AlSb (ZnS structure) by measurement -> electronic permittivity 10.2
Ge (square of refractive index) by measurement -> electronic permittivity 16
CsI (Pm-3m, CsCl structure, 290 K) by measurement -> electronic permittivity 3.02
Ag3AsS3 (R3c, proustite, in the basal plane, 295 K) by measurement -> electronic permittivity 7.45
SiC (P63mc, 6H, in the basal plane, 300 K) by measurement -> electronic permittivity 6.52
SnSe (along a, 298 K) by measurement -> electronic permittivity 13
LiI by measurement -> electronic permittivity 3.8
ZnSnP2 (I-42d, chalcopyrite, 300 K) by measurement -> electronic permittivity 8.08
AlSb (cubic) by measurement -> electronic permittivity 10
CdTe (F-43m, sphalerite) by measurement -> electronic permittivity 7.21
Pb0.50Sn0.50Te (4.5e+20 carriers per cm³, p-type, 77 K) by measurement -> electronic permittivity 35.3
C76 (fullerene solid, zero-energy limit from electron energy loss) by measurement -> electronic permittivity 4.4
BN (P63/mmc, hexagonal, along a) by measurement -> electronic permittivity 4.95
Al0.15Ga0.85N (film, hexagonal, epitaxial on c-sapphire, along c) by measurement -> electronic permittivity 4.95
CdTe (F-43m, sphalerite) by measurement -> electronic permittivity 7.19
LiI (4 K) by measurement -> electronic permittivity 3.8
PbTe (300 K) by measurement -> electronic permittivity 33
InAs by measurement -> electronic permittivity 11.78
CdGeAs2 (I-42d, chalcopyrite, along c) by measurement -> electronic permittivity 12.867
Na0.43Ca0.57Al1.57Si2.43O8 (plagioclase, optical frequencies, natural mineral) by measurement -> electronic permittivity 2.45
CuInTe2 (along c, 300 K) by measurement -> electronic permittivity 9
EuWO4 (I41/a, scheelite type) by measurement -> electronic permittivity 3.24
CdTe (F-43m, zincblende) by measurement -> electronic permittivity 6.9
Ba0.5Sr0.5TiO3 (film, square of refractive index, film deposited at 25% OMR, 298 K) by measurement -> electronic permittivity 5.43